Experiment gives Pb9.85(VO4)6I1.7 (P63/m, apatite) a unit cell of a = 10.44 Å, c = 7.47 Å.
Experiments find that AuSn (P63/mmc, B8_1) has a unit cell of a = 4.32 Å, c = 5.52 Å.
Experiments find that PbBi6Te10 (rhombohedral) has a unit cell of a = 4.4 Å, c = 102.54 Å.
Experiment gives MgZn2 (η' (hexagonal), precipitate in Al alloy matrix) a unit cell of c = 8.68 Å.
Experiment gives CuInSe2 (I-42d, chalcopyrite) a unit cell of a = 5.78 Å.
Experiment gives BaF2 (cF12) a unit cell of a = 6.2 Å.
Experiments find that ScCo4B4 (298 K) has a unit cell of a = 4.9 Å, c = 6.96 Å.
Experiments find that Al4.525Ti0.168Si1.306O9.737 (mullite, formula from wt% analysis) has a unit cell of a = 7.56 Å, b = 7.7 Å, c = 2.89 Å.
Experiments find that Pu (δ′, tetragonal, 750 K) has a unit cell of a = 3.34 Å, c = 4.45 Å.
Experiment gives Fe16N2 (α'' (body-centred tetragonal)) a unit cell of a = 5.72 Å.
Experiments find that Sm2SnS5 (orthorhombic) has a unit cell of c = 3.9 Å.
Experiment gives Ce0.9Y0.1O1.95 (Fm-3m, fluorite) a unit cell of a = 5.4 Å.